Values from experiment

Experiment gives NaPO3 (amorphous) a linear thermal expansion coefficient of 25 10⁻⁶/K.

Experiment gives Ag3SbS3 (R3c, pyrargyrite, in the basal plane, 313 K) a linear thermal expansion coefficient of 20.58 10⁻⁶/K.

Experiments find that FeAl2O4 (hercynite) has a linear thermal expansion coefficient of 10.3 10⁻⁶/K.

Experiment gives BeO (ceramic, substrate, density 2.85 g/cm3, 298 to 773 K) a linear thermal expansion coefficient of 7.5 10⁻⁶/K.

Experiments find that Tc (polycrystal, hcp, 150 to 298 K) has a linear thermal expansion coefficient of 7.05 10⁻⁶/K.

Experiments find that Cr3B4 (1300 to 2300 K) has a linear thermal expansion coefficient of 12.1 10⁻⁶/K.

Experiment gives Cd (along c) a linear thermal expansion coefficient of 52 10⁻⁶/K.

Experiment gives Ti3SiC2 (along a) a linear thermal expansion coefficient of 8.6 10⁻⁶/K.

Experiments find that Sn (along c, 20 K) has a linear thermal expansion coefficient of 8.4 10⁻⁶/K.

Experiments find that PbWO4 (I41/a, powder, scheelite, in the basal plane, 623 K) has a linear thermal expansion coefficient of 8.28 10⁻⁶/K.

Experiments find that MgGa2O4 (Fd-3m, spinel, 298 K) has a linear thermal expansion coefficient of 6 10⁻⁶/K.

Experiments find that Al2O3 (ceramic, mean, 273 to 1273 K) has a linear thermal expansion coefficient of 8.8 10⁻⁶/K.

Experiment gives Ho (P63/mmc, hcp) a linear thermal expansion coefficient of 10.7 10⁻⁶/K.

Experiment gives Mg2Al4Si5O18 (stuffed β-quartz solid solution, mean value, metastable phase crystallized from glass, 298 to 1143 K) a linear thermal expansion coefficient of 4.72 10⁻⁶/K.

Experiment gives La0.8Sr0.2Co0.2Fe0.8O3 (oxygen-nonstoichiometric (3-delta), 303 to 1273 K) a linear thermal expansion coefficient of 14.8 10⁻⁶/K.

Experiments find that Sn (white, along c, 100 K) has a linear thermal expansion coefficient of 25.8 10⁻⁶/K.